composition & method & Néel temperature [K] \\
\hline
TbCoO3 (Pnma, GdFeO3 type, canted) & experiment & 3.3 \\
EuSe (Fm-3m, rocksalt, highest of three successive magnetic transitions) & experiment & 4.6 \\
Fe2O3 (hematite, weak parasitic ferromagnetism) & experiment & 955 \\
LaFe12B6 & experiment & 35 \\